Reported measurements

As measured, PbO2 (291 K) is found to have a heat capacity of 64.2 J/(mol K).
As measured, Al (Fm-3m, fcc, 298 K) is found to have a heat capacity of 24.4 J/(mol K).
CdI2 (298.16 K) was studied experimentally, and its heat capacity equals 77.76 J/(mol K).
As measured, Si (Fd-3m, diamond, high purity, 300 K) is found to have a heat capacity of 20.1 J/(mol K).
MgMoO4 (296.39 K) was studied experimentally, and its heat capacity equals 110.9 J/(mol K).
SiO2 (amorphous, fused silica, 300 K) was studied experimentally, and its heat capacity equals 47.7 J/(mol K).
NaAlSiO4 (nepheline, 298.15 K) was studied experimentally, and its heat capacity equals 115.81 J/(mol K).
NiTe2 (CdI2 type, 298.15 K) was studied experimentally, and its heat capacity equals 75.93 J/(mol K).
NH4H2PO4 (tetragonal, 298 K) was studied experimentally, and its heat capacity equals 143 J/(mol K).
As measured, Sb4O6 (orthorhombic, 298 K) is found to have a heat capacity of 202.7 J/(mol K).
As measured, UN (298 K) is found to have a heat capacity of 47.8 J/(mol K).
As measured, KF (298 K) is found to have a heat capacity of 50 J/(mol K).
PbMoO4 (tetragonal) was studied experimentally, and its heat capacity equals 119 J/(mol K).
As measured, U4O9 (phase stable below 348 K, 298.15 K) is found to have a heat capacity of 293.4 J/(mol K).
C (Fd-3m, diamond, type IIa, 300 K) was studied experimentally, and its heat capacity equals 6.11 J/(mol K).
As measured, NaI (cubic, 323 K) is found to have a heat capacity of 53.4 J/(mol K).